By experiment, one obtains for Bi2Pb2Te5 (P-3m1, film, Pb2Bi2Se5 type, for Bi-Te) a bond length of 3.2 Å. Measurements on I2Sb2F11 (within I2+ cation, for I-I) yield a bond length of 2.557 Å. Measurements on Ca5As3 (P63/mcm, Mn5Si3 type, for Ca-As) yield a bond length of 2.9 Å. By experiment, one obtains for Na8(AlGeO4)6Cl2 (sodalite, for Na-Cl) a bond length of 2.71 Å.